Values from experiment

- Nd9.5Sn1.8S16 (cubic): unit cell (experimental) a = 8.56 Å
- Na4Mg3(PO4)2(P2O7): unit cell (experimental) a = 17.98 Å, b = 6.53 Å, c = 10.51 Å
- Ba3ZnNb2O9 (ceramic, disordered cubic perovskite, prepared at high temperature, B-site disordered): unit cell (experimental) a = 4.09 Å
- Sc2O3: unit cell (experimental) a = 9.81 Å
- TiBe12 (I4/mmm, Mn12Th type): unit cell (experimental) c = 4.19 Å
- V5Si3 (P63/mcm, hexagonal, Mn5Si3 type, phase marked (C) in the table): unit cell (experimental) a = 7.13 Å, c = 4.84 Å
- Ba(Sc0.67W0.33)O3 ((NH4)3FeF6 type): unit cell (experimental) a = 8.24 Å
- Zr2Ag (I4/mmm, MoSi2 type): unit cell (experimental) a = 3.25 Å, c = 12 Å